formula	density (measured) [g/cm³]
Mg2Ge (Fm-3m, CaF2 type)	3.091
HgI2 (β, orthorhombic)	6.09